Reported measurements

Ge (approximate, for Be) | lab-measured | solid solubility 1e+19 per cm³